{"formula": "CaF2 (673 K)", "source": "measured", "linear thermal expansion coefficient [10⁻⁶/K]": 27.9}
{"formula": "K (293 K)", "source": "measured", "linear thermal expansion coefficient [10⁻⁶/K]": 82}
{"formula": "Fe (Im-3m, bcc, 293 K)", "source": "measured", "linear thermal expansion coefficient [10⁻⁶/K]": 11.8}
{"formula": "TiO2 (ceramic)", "source": "measured", "linear thermal expansion coefficient [10⁻⁶/K]": 9.36}